Laboratory data

Task: give the experimental result for Ge (for Ag, 1050 to 1190 K).
Answer: diffusion prefactor D0 0.000162 cm²/s

Q: What diffusion prefactor D0 has been measured for Se (polycrystal, for Zn)?
A: 3.8e-07 cm²/s.